Values from experiment

Measurements on Fe2SiO4 (Pnma, fayalite (olivine), M2 site, low temperature, approximate, for Fe) yield a hyperfine field of 15 T.
Measurements on Fe3O4 (powder, magnetite, sextet with isomer shift 0.36 mm/s, airborne particles, for Fe) yield a hyperfine field of 49.2 T.
Measurements on FeO(OH) (akaganeite, one of three components, for Fe, 4.2 K) yield a hyperfine field of 47.8 T.
Measurements on BaCr2Fe10O19 (P63/mmc, magnetoplumbite, 4f2 site, for Fe, 298 K) yield a hyperfine field of 50.9 T.
Measurements on Eu3O4 (Eu2+ site, extrapolated to 0 K, for Eu) yield a hyperfine field of 30.5 T.
Measurements on Ti0.85Fe0.15O2 (P42/mnm, polycrystal, rutile, sextet 2 of three, for Fe, 4.3 K) yield a hyperfine field of 43.1 T.
By experiment, one obtains for GdCo11.8Fe0.2B6 (18h site, sextet h2, for Fe, 4.2 K) a hyperfine field of 15.7 T.
Measurements on Fe2Zr (Fd-3m, cubic Laves, Fe1 site, in annealed multiphase Fe75Zr25, for Fe, 298 K) yield a hyperfine field of 18.3 T.
By experiment, one obtains for Fe2O3 (R-3c, hematite, weakly ferromagnetic state, for Fe, 4.2 K) a hyperfine field of 53.5 T.
Measurements on Tb3Fe27Cr2 (polycrystal, site group 3 (Fe8, Fe9), for Fe, 4.2 K) yield a hyperfine field of 26.8 T.
By experiment, one obtains for CuFe0.965Ga0.035O2 (sextet with spins 73° from c-axis, for Fe, 4.2 K) a hyperfine field of 49 T.
Measurements on FeSn (P6/mmm, B35, average over sextets, for Fe, 295 K) yield a hyperfine field of 11 T.
By experiment, one obtains for CuFeS2 (I-42d, powder, chalcopyrite, for Fe, 80 K) a hyperfine field of 37.1 T.
By experiment, one obtains for FeCl2 (powder, for Fe, 5 K) a hyperfine field of 0.4 T.
Measurements on Y2Fe14B (8j1 site, for Fe, 298 K) yield a hyperfine field of 26.4 T.
By experiment, one obtains for SrFe10SnZnO19 (powder, hexagonal ferrite, 12k octahedral site, average of broad distribution, for Fe, 293 K) a hyperfine field of 36.93 T.